Values from experiment

Task: give the experimental result for Ag (high-temperature value, T > theta/5, calorimetric).
Answer: Debye temperature 220 K

Task: give the experimental result for Al (from specific heat at very low temperatures, calorimetric).
Answer: Debye temperature 426 K

Task: give the experimental result for Co (calorimetric).
Answer: Debye temperature 385 K

Q: What Debye temperature has been measured for Rh (0 K)?
A: 480 K.

Task: give the experimental result for Al2O3 (from low-temperature heat capacity, calorimetric).
Answer: Debye temperature 1030 K

Q: What Debye temperature has been measured for Ni (Fm-3m, fcc, low-temperature limit, calorimetric)?
A: 470 K.

Q: What Debye temperature has been measured for EuPd2Si2 (Mössbauer derived; crystalline, high temperature region)?
A: 215 K.

Q: What Debye temperature has been measured for (Bi0.67Fe0.33)FeO3 (powder, perovskite-type, from fit of atomic displacement parameters, 10-650 K, diffraction)?
A: 368 K.